compound, source, density [g/cm³]
"TlErTe2 (R-3m, α-NaFeO2 type)", experimental, 7.58
"PbFCl (matlockite, specific gravity of mineral)", experimental, 7.12